Experimental results

Measurements on PbCl2 yield a heat of fusion of 22 kJ/mol.
Measurements on SiO2 (tridymite) yield a heat of fusion of 9 kJ/mol.